- TaI5 (orthorhombic): unit cell (measured) a = 6.65 Å, b = 13.95 Å, c = 20.1 Å
- NaNbO3 (perovskite): unit cell (measured) a = 3.92 Å
- Th2N3 (P-3m1, La2O3 type (D5_2)): unit cell (measured) c = 6.17 Å
- EuSO4 (orthorhombic): unit cell (measured) a = 8.32 Å, b = 5.34 Å, c = 6.82 Å
- PuOBr: unit cell (measured) a = 4.01 Å, c = 7.56 Å
- CoGe2 (CoGe2 type (oC23)): unit cell (measured) a = 5.68 Å, b = 5.68 Å, c = 10.82 Å
- Ag3P3O9(H2O): unit cell (measured) a = 7.78 Å, b = 9.24 Å, c = 7.78 Å
- TiP2 (PbCl2 type): unit cell (measured) a = 6.18 Å, b = 3.35 Å, c = 8.26 Å
- Co2TiO4 (Fd-3m, ceramic, cubic spinel, as sintered): unit cell (measured) a = 8.46 Å
- Ta (bcc): unit cell (measured) a = 3.3 Å
- Al (polycrystal, cold-drawn wire, along wire axis, 298 K): unit cell (measured) a = 4.05 Å
- Ni44Co6Mn40Sn10 (Fm-3m, polycrystal, L2_1 austenite, 500 K): unit cell (measured) a = 5.99 Å
- TaC (fcc, pyrolytic deposit): unit cell (measured) a = 4.43 Å
- Ti3Au (Pm-3n, A15): unit cell (measured) a = 5.09 Å
- K2PbCu4O2(SO4)4 (eleomelanite): unit cell (measured) a = 9.4 Å, b = 4.89 Å, c = 18.23 Å
- CsNH2 (P4/nmm, tetragonal): unit cell (measured) a = 5.64 Å, c = 4.19 Å